{"formula": "PrN (Fm-3m, NaCl type, 298 K)", "source": "lab-measured", "unit cell": "a = 5.16 Å"}
{"formula": "KPrGeSe4 (monoclinic)", "source": "lab-measured", "unit cell": "a = 6.828 Å, b = 7.011 Å, c = 8.987 Å"}
{"formula": "Na0.25(H2O)0.5MoO3", "source": "lab-measured", "unit cell": "a = 3.876 Å, b = 19.093 Å, c = 3.733 Å"}
{"formula": "ScB2 (P6/mmm, powder, AlB2 type)", "source": "lab-measured", "unit cell": "a = 3.148 Å"}
{"formula": "Na0.32Rb3.68Cu8Ge3S12(H2O)2 (cubic)", "source": "lab-measured", "unit cell": "a = 17.735 Å"}
{"formula": "NH4I (Pm-3m, CsCl type, low-temperature form, below -17.6 C)", "source": "lab-measured", "unit cell": "a = 4.37 Å"}
{"formula": "PuNiGa5 (P4/mmm, HoCoGa5 type)", "source": "lab-measured", "unit cell": "a = 4.245 Å, c = 6.796 Å"}
{"formula": "WO2", "source": "lab-measured", "unit cell": "a = 5.58 Å, b = 4.9 Å, c = 5.664 Å"}